Measured properties

- URu2Si2 (heat capacity and resistivity): superconducting temperature (measured) 1.4 K
- Bi3Sr (Pm-3m, L1_2): superconducting temperature (measured) 5.62 K